Measured properties

| formula | static permittivity, experimental |
|---|---|
| SiC (298 K) | 9.2 |
| GaAs | 12.83 |
| NH4Cr(SO4)2(H2O)12 (at 175 kHz, 298 K) | 6.5 |
| Si | 11.88 |
| Si (average low-frequency value, 298 K) | 11.8 |
| KTaO3 (cubic perovskite) | 242 |
| Si3N4 (mixture of α and β, 291 K) | 9.4 |
| Ba3(Zr0.1275Ni0.0725Zn0.885Ta1.915)O9 (ceramic, perovskite, microwave frequency) | 29.7 |